AgGaS2 by measurement -> elastic constant C66 31 GPa
TiO2 (P42/mnm, rutile, 298 K) by measurement -> elastic constant C66 192 GPa